[experimental] Ba(Nd0.95Bi0.05)2Ti4O12 (ceramic, microwave frequency): static permittivity = 90
[experimental] PbZr0.3Ti0.7O3 (film, sol-gel, (111) textured, on Pt/Si): static permittivity = 340
[experimental] Ca(Li0.333Nb0.667)0.8Sn0.2O3 (ceramic, orthorhombic perovskite, CaTiO3 type, at 11-13 GHz, oxygen-deficient O3-δ, sintered 1150 °C for 5 h, not corrected for porosity): static permittivity = 23.9
[experimental] Na0.5Bi4.5Ti4O15 (ceramic, bismuth layer structure, m = 4, unoriented, ordinarily fired, poled, free, along poling axis, 0.1 wt% MnCO3 added): static permittivity = 140